[measured] Sn (white tin): melting point = 231.9 °C
[measured] Te (hexagonal-rhombohedral, metallic): melting point = 449.8 °C
[measured] Xe2F3AsF6 (monoclinic): melting point = 99 °C
[measured] SbF3: melting point = 280 °C
[measured] CuS (hexagonal, incongruent): melting point = 507 °C
[measured] CsPbCl3: melting point = 615 °C
[measured] AgI: melting point = 546 °C
[measured] EuCl3 (P63/m, hexagonal): melting point = 623 °C
[measured] CdSn2S5 (congruent): melting point = 800 °C
[measured] Ca: melting point = 842 °C
[measured] HClO4 (solid, anhydrous): melting point = -101 °C
[measured] ZrN (cubic): melting point = 2990 °C
[measured] H4P2O6(H2O)2 (orthorhombic): melting point = 70 °C
[measured] GeF2 (approximate): melting point = 110 °C
[measured] Mn3O4 (β, cubic): melting point = 1560 °C
[measured] HoGa (congruent): melting point = 1280 °C
[measured] PbS (cubic): melting point = 1114 °C
[measured] AlSb (zincblende): melting point = 1065 °C
[measured] Pb3SeO5 (incongruent): melting point = 755 °C
[measured] Al2O3 (hexagonal): melting point = 2054 °C
[measured] TiRu (Pm-3m, CsCl, congruent): melting point = 2130 °C
[measured] CrB2: melting point = 2200 °C
[measured] Fe2SiO4 (Pnma, olivine): melting point = 1205 °C
[measured] Na2CdCl4 (incongruent): melting point = 420 °C